When BeCO3 (at 0.2 MHz, 291 K) is measured, the static permittivity is 9.7.
Researchers measured CaCO3 (R-3c, calcite, in the basal plane) and found that its static permittivity is 8.4917.
Researchers measured Pb(Zr0.54Ti0.46)O3 (ceramic, perovskite, poled, constant stress, perpendicular to poling axis, 298 K) and found that its static permittivity is 990.
When Al2O3 (R-3c, sapphire, at 1 THz, in the basal plane) is measured, the static permittivity is 9.43.
When InSb (F-43m, zincblende) is measured, the static permittivity is 17.4.
Researchers measured CsBr (290 K) and found that its static permittivity is 6.66.
When S (0.1-1 kHz, along b, 298 K) is measured, the static permittivity is 3.95.
When BaZrO3 (ceramic, microwave) is measured, the static permittivity is 35.
Researchers measured KH2PO4 (at 100 MHz, along a, 298 K) and found that its static permittivity is 44.3.
When BaTiO3 (tetragonal, constant stress (free), along c, 298 K) is measured, the static permittivity is 168.
Researchers measured Y3Fe5O12 (Ia-3d, garnet, microwave frequency, commercial microwave garnet) and found that its static permittivity is 15.
When PbZr0.3Ti0.7O3 (film, textured sol-gel film on Pt/silicon, along [111]) is measured, the static permittivity is 340.
Researchers measured AgNb0.75Ta0.25O3 (ceramic, at 1.89 GHz) and found that its static permittivity is 487.
Researchers measured BaTiO3 (ceramic, undoped) and found that its static permittivity is 1700.
When MgTa1.3Nb0.7O6 (ceramic, microwave frequency) is measured, the static permittivity is 26.2.
Researchers measured PbTm0.5Nb0.5O3 (ceramic, approximate value, 298 K) and found that its static permittivity is 100.